Experimental results

Researchers measured Mg (P63/mmc, polycrystal, hcp, minor phase in as-cast Mg-Ni-Cu(-Y) alloy) and found that its unit cell is c = 5.21 Å.
When LaCoO2.94 (powder, hexagonal cell, Co oxidation state 2.88) is measured, the unit cell is a = 5.44 Å, c = 13.09 Å.
Researchers measured Np (P4212, β, 633 K) and found that its unit cell is a = 4.91 Å, c = 3.39 Å.
When CsNb3O8 (R-3m, rhombohedral R-3m) is measured, the unit cell is c = 42.83 Å.